Laboratory data

According to lab measurements, Au (protium, absence of trapping, for H) has an activation energy of diffusion of 23.6 kJ/mol.
In the laboratory, Al (for H) shows an activation energy of diffusion of 16.2 kJ/mol.